When (Na0.52K0.45)Li0.04Ta0.2Nb0.8O3 (ceramic) is measured, the ferroelectric Curie temperature is 340 °C.